Experimental results

Measurements on AgI (P63mc, iodyrite (hexagonal)) yield a density of 5.6 g/cm³.

By experiment, one obtains for K2Pb(BeF4)2 (R-3m, palmierite type) a density of 4.29 g/cm³.

Measurements on Pb4As6S13 (baumhauerite) yield a density of 5.33 g/cm³.

Measurements on Cs2O (R-3m, powder, anti-CdCl2 type, directly observed, not X-ray density) yield a density of 4.6 g/cm³.

Measurements on Np yield a density of 20.3 g/cm³.

By experiment, one obtains for GeO2 (amorphous) a density of 3.647 g/cm³.

Measurements on As2Se3 (amorphous) yield a density of 4.56 g/cm³.

By experiment, one obtains for W (specific gravity 60/60 F, 289 K) a density of 19.3 g/cm³.

Measurements on K3As (P63/mmc, Na3As type) yield a density of 2.14 g/cm³.

By experiment, one obtains for U3Co7B2 (P63/mmc, Dy3Ni7B2 type) a density of 12.73 g/cm³.

By experiment, one obtains for MnSO4(H2O)4 (P21/c, ilesite, from X-ray cell) a density of 2.26 g/cm³.

By experiment, one obtains for Mg5(CO3)4(OH)2(H2O)4 (298 K) a density of 2.254 g/cm³.

By experiment, one obtains for C (graphite) a density of 2.27 g/cm³.

By experiment, one obtains for Se (gray, hexagonal, 298 K) a density of 4.8 g/cm³.

By experiment, one obtains for Ge4Bi2Te7 (cubic, metastable, calculated from X-ray cell) a density of 6.807 g/cm³.

By experiment, one obtains for ZnCO3 (R-3c, smithsonite) a density of 4.5 g/cm³.

Measurements on AlN (P63mc, wurtzite) yield a density of 3.235 g/cm³.

By experiment, one obtains for Ca3Fe2(SiO4)3 (Ia-3d, andradite (garnet)) a density of 3.83 g/cm³.

Measurements on KYF4 (P31, trigonal, 300 K) yield a density of 3.49 g/cm³.

Measurements on AlI3 (298 K) yield a density of 4 g/cm³.

Measurements on Ba2.62Pb1.38Sb4S10 (calculated from X-ray cell) yield a density of 5.045 g/cm³.

Measurements on PrCl3(H2O)7 (290 K) yield a density of 2.25 g/cm³.

By experiment, one obtains for MgCO3 (magnesite, 298 K) a density of 2.96 g/cm³.

By experiment, one obtains for HgGa2Te4 (tetragonal defect chalcopyrite type, directly measured density) a density of 6.42 g/cm³.